compound & method & density [kg/m³] \\
\hline
Ba (293 K) & experiment & 3594 \\
GdNi (Cmcm, polycrystal, CrB type) & experiment & 8705 \\
MgSO4(H2O)7 (P212121, epsomite) & experiment & 1680 \\
ZnTe & experiment & 5670 \\
Cu0.5808Ni0.4192 & experiment & 8880 \\
MoC & experiment & 9159 \\
Mg2SiO4 (Fd-3m, ringwoodite (γ spinel), high-pressure phase, value at zero pressure, 290 K) & experiment & 3548 \\
Cu (oxygen-free copper) & experiment & 8890 \\
Xe (solid) & experiment & 3560 \\
Co & experiment & 8750 \\
CaAl2O4 (P21/c) & experiment & 2945 \\
Ca3Fe2(SiO4)3 (andradite) & experiment & 3859 \\